Values from experiment

By experiment, one obtains for Na8(Al8Si16O48)(H2O)22 (P63/mmc, gmelinite) a unit cell of a = 13.75 Å, c = 10.06 Å. By experiment, one obtains for TiCo (cubic) a unit cell of a = 2.995 Å. By experiment, one obtains for AuAl2 (fcc) a unit cell of a = 6 Å. Measurements on TbNi2B2 (298 K) yield a unit cell of a = 8.389 Å, b = 5.245 Å, c = 6.89 Å. By experiment, one obtains for Ta2O5 (β, orthorhombic, small subcell) a unit cell of a = 6.18 Å. By experiment, one obtains for Fe7(PO4)4(OH)4 (I4122, lipscombite, synthetic) a unit cell of a = 5.37 Å, c = 12.81 Å. Measurements on Pr2WO6 yield a unit cell of a = 17.03 Å, b = 11.44 Å, c = 5.544 Å. Measurements on NiO yield a unit cell of a = 4.176 Å. Measurements on Cs2Te4O12 (R-3m) yield a unit cell of a = 7.292 Å, c = 18.332 Å. By experiment, one obtains for AlSb a unit cell of a = 6.15 Å. By experiment, one obtains for Hf (Im-3m, β, bcc, high-temperature phase) a unit cell of a = 3.61 Å. Measurements on BaSm4(SiO4)3Se (hexagonal, 153 K) yield a unit cell of a = 9.869 Å, c = 6.851 Å. Measurements on CsCaCl3 (Pm-3m, perovskite) yield a unit cell of a = 5.396 Å. Measurements on Al2(UO2)(PO4)2(OH)2(H2O)8 (furongite) yield a unit cell of a = 17.87 Å, b = 14.18 Å, c = 12.18 Å. By experiment, one obtains for TmMn2 (P63/mmc, powder, MgZn2 type) a unit cell of a = 5.241 Å, c = 8.565 Å. Measurements on K2Sn2S5 (monoclinic) yield a unit cell of c = 11.517 Å.